HfO2 (ceramic, typical insulator ceramic, 298 to 573 K) by measurement -> linear thermal expansion coefficient 6.5 10⁻⁶/K
CdTe (200 K) by measurement -> linear thermal expansion coefficient 3.9 10⁻⁶/K
Pd (123 K) by measurement -> linear thermal expansion coefficient 9.2 10⁻⁶/K
CaCO3 (in the basal plane, 273 K) by measurement -> linear thermal expansion coefficient -5.8 10⁻⁶/K